Reported measurements

composition & method & linear thermal expansion coefficient [10⁻⁶/K] \\
\hline
Pd (1100 K) & experiment & 17.4 \\
Al6Si2O13 (mullite, approximate mean value, 293 to 1673 K) & experiment & 4.5 \\
Os (P63/mmc, polycrystal, hcp, 295 K) & experiment & 4.8 \\
NaBrO3 (309.7 K) & experiment & 39.2 \\
CaF2 (Fm-3m, CaF2 structure, 298 K) & experiment & 18.35 \\
Mg (along c, 293 to 373 K) & experiment & 27.5 \\
ThC (298 to 1773 K) & experiment & 5.8 \\
MgAl2O4 (Fd-3m, ceramic, spinel, sintered at 1500 C, about 94% dense, 328 to 678 K) & experiment & 7.18 \\
Tl (along c, 20 K) & experiment & 17 \\
SiO2 (α-quartz, along c, 829 K) & experiment & 43.4 \\
Mn (α, 500 K) & experiment & 27.2 \\
Ag (99.9+ purity, 293 K) & experiment & 18 \\
BaTi4O9 (ceramic, approximate) & experiment & 9.4 \\
Fe (500 K) & experiment & 14.3 \\
KCl (20 K) & experiment & 0.72 \\
Tm2O3 & experiment & 8.2 \\